Q: What resistivity has been measured for Sn (approximate value, technical metal, 293 K)?
A: 11 μΩ cm.

Task: give the experimental result for Ir (fcc, 273 K).
Answer: resistivity 5 μΩ cm

Q: What resistivity has been measured for Mo (1400 K)?
A: 35.2 μΩ cm.

Q: What resistivity has been measured for Fe (99.95 wt% Fe)?
A: 10 μΩ cm.

Q: What resistivity has been measured for Cu0.418Pd0.582 (30 wt% Cu, 350 K)?
A: 47.11 μΩ cm.

Q: What resistivity has been measured for Fe (pure)?
A: 9.64 μΩ cm.

Q: What resistivity has been measured for Nd (298 K)?
A: 64.3 μΩ cm.

Q: What resistivity has been measured for In (I4/mmm, tetragonal, In type)?
A: 8 μΩ cm.

Task: give the experimental result for Au0.829Pd0.171 (90 wt% Au, 400 K).
Answer: resistivity 8.93 μΩ cm

Task: give the experimental result for Cu0.8536Zn0.1464 (350 K).
Answer: resistivity 5.02 μΩ cm

Q: What resistivity has been measured for Ir (Fm-3m, fcc, 273 K)?
A: 4.85 μΩ cm.

Task: give the experimental result for Ir (residual resistivity subtracted, 200 K).
Answer: resistivity 3.2 μΩ cm

Q: What resistivity has been measured for Sn (I41/amd, β, along c, 293 K)?
A: 14.3 μΩ cm.

Q: What resistivity has been measured for Au (78.2 K)?
A: 0.468 μΩ cm.

Task: give the experimental result for Fe0.5124Ni0.4876 (300 K).
Answer: resistivity 31.4 μΩ cm

Q: What resistivity has been measured for Pd0.47Cu0.53 (annealed and quenched, disordered)?
A: 35 μΩ cm.

Task: give the experimental result for Ag0.397Pd0.603 (400 K).
Answer: resistivity 42.3 μΩ cm

Q: What resistivity has been measured for Al (at 0.90 of melting temperature)?
A: 9.6 μΩ cm.

Task: give the experimental result for Cu0.081Pd0.919 (273 K).
Answer: resistivity 20 μΩ cm

Task: give the experimental result for Al (A5L conductor grade, 310 K).
Answer: resistivity 3.02 μΩ cm

Q: What resistivity has been measured for Au0.88Mg0.12 (disordered solid solution, probably at room temperature)?
A: 15.9 μΩ cm.

Task: give the experimental result for Hf (hcp).
Answer: resistivity 32.4 μΩ cm

Q: What resistivity has been measured for Mg (conductivity, free of zinc, 371.7 K)?
A: 5.99 μΩ cm.

Q: What resistivity has been measured for Re (P63/mmc, hcp, 293 K)?
A: 17 μΩ cm.